Reported measurements

Al (polycrystal, 298 K) was studied experimentally, and its Young's modulus equals 71 GPa.